Values from experiment

Measurements on CsBrO3 yield a melting point of 420 °C.

By experiment, one obtains for K4Yb2(SO4)5 (congruent) a melting point of 1060 °C.